{"formula": "V (bcc, 293 K)", "source": "lab-measured", "resistivity [μΩ cm]": 20}
{"formula": "K (bcc, 293 K)", "source": "lab-measured", "resistivity [μΩ cm]": 7.1}
{"formula": "Mg (polycrystal, 573.2 K)", "source": "lab-measured", "resistivity [μΩ cm]": 10}
{"formula": "Cu (99.9% purity, 293 K)", "source": "lab-measured", "resistivity [μΩ cm]": 1.8}